Experimental results

- K2S2O8: density (experimental) 2.5 g/cm³
- K2MnGe2Se6 (tetragonal, calculated from X-ray cell): density (experimental) 4 g/cm³
- Cu (listed as specific gravity): density (experimental) 8.9 g/cm³
- IF6SbF6 (powder, cubic): density (experimental) 3.5 g/cm³
- NaFePO4 (maricite): density (experimental) 3.7 g/cm³
- ZnS (F-43m, sphalerite): density (experimental) 4.1 g/cm³
- LiAlSi2O6 (spodumene (kunzite)): density (experimental) 3.2 g/cm³
- In2Se3 (P63/mmc): density (experimental) 5.7 g/cm³
- Ni3S4 (polydymite, cubic): density (experimental) 4.7 g/cm³
- SiO2 (alpha-quartz, bulk density, 298 K): density (experimental) 2.6 g/cm³
- Zr3N4 (cubic): density (experimental) 7.2 g/cm³
- (ZrO2)0.92(Y2O3)0.08 (ceramic): density (experimental) 6 g/cm³